Researchers measured Li2CO3 (monoclinic) and found that its heat of fusion is 44.77 kJ/mol. Researchers measured I2 and found that its heat of fusion is 15.3 kJ/mol. Researchers measured BrCl (solid) and found that its heat of fusion is 10.4 kJ/mol. When LiH is measured, the heat of fusion is 21.32 kJ/mol. Researchers measured Sm and found that its heat of fusion is 8.786 kJ/mol. When GaSe is measured, the heat of fusion is 38.9 kJ/mol. Researchers measured Cu2S and found that its heat of fusion is 9 kJ/mol. Researchers measured HCl (solid) and found that its heat of fusion is 2.1 kJ/mol.